When FeAsS (P21/c, at 700 nm, arsenopyrite, R1, polarised, polished section) is measured, the reflectance is 51 %.
Researchers measured FeTa2O6 (at 625 nm, tapiolite, mean over grains, unpolarised, in air, natural mineral) and found that its reflectance is 16 %.
Researchers measured Cu12As4S13 (at 589 nm, tennantite) and found that its reflectance is 30 %.
When Pt (film, at 220 nm, freshly evaporated opaque film) is measured, the reflectance is 40 %.
When Au (film, at 10000 nm, freshly evaporated opaque film) is measured, the reflectance is 99 %.
When NH4Al(SO4)2(H2O)12 (at 22000 nm, alum) is measured, the reflectance is 6.5 %.
When Au (at 9000 nm, electrolytic gold, polished) is measured, the reflectance is 98 %.
When Pd11Sb2As2 (at 540 nm, isomertieite, natural mineral grain) is measured, the reflectance is 55 %.
When FeAs2 (loellingite) is measured, the reflectance is 55 %.
Researchers measured PbS (at 20000 nm, galena, natural crystal) and found that its reflectance is 34 %.
When Co (at 589.3 nm) is measured, the reflectance is 68 %.
Researchers measured AgCuS (Cmcm, at 700 nm, stromeyerite, R1, polished section) and found that its reflectance is 28 %.
Researchers measured Al (film, at 700 nm) and found that its reflectance is 89 %.
When Fe3O4 (Fd-3m, at 600 nm, magnetite) is measured, the reflectance is 21 %.
Researchers measured Cu (at 546 nm, native copper, polished native mineral, in air) and found that its reflectance is 65 %.
When Ag (film, at 600 nm, freshly evaporated opaque film) is measured, the reflectance is 99 %.